[experimental] Mn3GaN0.98 (perovskite, 293 K): unit cell = a = 3.903 Å
[experimental] MnSn2 (I4/mcm, CuAl2 (C16) type): unit cell = c = 5.436 Å
[experimental] Ca11InSb9 (orthorhombic): unit cell = b = 12.594 Å
[experimental] RbHgF3 (Pm-3m, cubic perovskite): unit cell = a = 4.47 Å